Experimental results

composition, source, Young's modulus [GPa]
La, experimental, 38